Measured properties

According to lab measurements, CaF2 (Fm-3m, fluorite, undoped) has a thermal conductivity of 10 W/(m K).
In the laboratory, Al2O3 (R-3c, corundum, mean of a and c axis directions) shows a thermal conductivity of 40 W/(m K).
According to lab measurements, Ir (173 K) has a thermal conductivity of 156 W/(m K).
In the laboratory, FeSi2 (thermoelectric grade, p- or n-type, 670 K) shows a thermal conductivity of 3.5 W/(m K).
According to lab measurements, P (black phosphorus, along zigzag) has a thermal conductivity of 91 W/(m K).
In the laboratory, Fe (99.92% pure, 1073.15 K) shows a thermal conductivity of 29.075 W/(m K).
In the laboratory, ZrNiSn (F-43m, MgAgAs type, approximate value, 298 K) shows a thermal conductivity of 9 W/(m K).
In the laboratory, Pu (polycrystal, 100 K) shows a thermal conductivity of 3 W/(m K).
According to lab measurements, Mg2Sn (Fm-3m, antifluorite, lattice part) has a thermal conductivity of 5.9 W/(m K).
In the laboratory, Cu (polycrystal, pure, soft drawn, 103 K) shows a thermal conductivity of 467 W/(m K).
According to lab measurements, Si3N4 (ceramic, sintered, 873 K) has a thermal conductivity of 18 W/(m K).
According to lab measurements, BeO (ceramic, 99.5% pure) has a thermal conductivity of 251 W/(m K).